Measured properties

- CdTe (at 5000 nm): refractive index (lab-measured) 2.6
- CaSi2La2O8 (at 589 nm, along c): refractive index (lab-measured) 1.874
- SrF2 (at 2000 nm): refractive index (lab-measured) 1.429
- CuGaSe2 (at 10000 nm, along c): refractive index (lab-measured) 2.7014
- Ca3Al2Si3O12 (at 589 nm, grossularite (garnet)): refractive index (lab-measured) 1.73
- H4Ca2AsO4BO4 (at 589 nm, in the basal plane): refractive index (lab-measured) 1.662
- CaMg0.8Fe0.2SiO4 (at 589 nm, monticellite, middle principal value): refractive index (lab-measured) 1.664
- Ge (at 20000 nm, n-type): refractive index (lab-measured) 4
- Na6OSiO4 (at 589 nm, greatest principal value): refractive index (lab-measured) 1.529
- Be3Al2Si6O18 (P6/mcc, at 589 nm, beryl, along c): refractive index (lab-measured) 1.564
- Na2S2O3(H2O)5 (at 589 nm, greatest principal value, 298 K): refractive index (lab-measured) 1.536
- C (Fd-3m, at 405 nm, diamond): refractive index (lab-measured) 2.4621
- NaAl2Si3AlO10(OH)2 (at 589 nm, paragonite, least principal value): refractive index (lab-measured) 1.572
- NaF (rounded to one decimal, opacifier crystals in glaze): refractive index (lab-measured) 1.3
- TiO2 (P42/mnm, rutile, average over directions): refractive index (lab-measured) 2.76
- NaGaOCO3(H2O) (at 589 nm, middle principal value): refractive index (lab-measured) 1.536